Another example is CdCr2S4, with a band gap of around 1.6 eV. Cd2GeO4 has a 3.15 eV band gap.